- Ti (alpha, for Co, along c, 875 to 1135 K): activation energy of diffusion (experimental) 114 kJ/mol
- Fe (α, for N): activation energy of diffusion (experimental) 76 kJ/mol